Experimental results

CaZrSi2O7 (gittinsite) was studied experimentally, and its unit cell equals a = 6.852 Å, b = 8.659 Å, c = 4.686 Å.
BeSe (cF8) was studied experimentally, and its unit cell equals a = 5.14 Å.
As measured, TiH1.75 (Fm-3m, fcc, after hydrogen evacuation at 170 C) is found to have a unit cell of a = 4.454 Å.
As measured, NH2OH (orthorhombic) is found to have a unit cell of a = 7.29 Å, b = 4.39 Å, c = 4.88 Å.